Measured properties

Measurements on MnFe2O4 yield a saturation moment per atom of 0.714 μB.